composition & method & elastic constant C44 [GPa] \\
\hline
KCl0.422Br0.578 (298 K) & experiment & 5.57 \\
CdTe (77 K) & experiment & 19.6 \\
CaWO4 (tetragonal, 293 K) & experiment & 34 \\
NiS (paramagnetic metal phase, above the first-order transition) & experiment & 24 \\
NaBr (Fm-3m, rock-salt, 293 K) & experiment & 9.7 \\
Ni (Fm-3m, fcc) & experiment & 122 \\
SrO (298 K) & experiment & 55.6 \\
Bi (80 K) & experiment & 12.7 \\